Experimental results

| formula | unit cell, experimental |
|---|---|
| TiO2 (I41/amd, powder, anatase, 973 K) | a = 3.8 Å, c = 9.6 Å |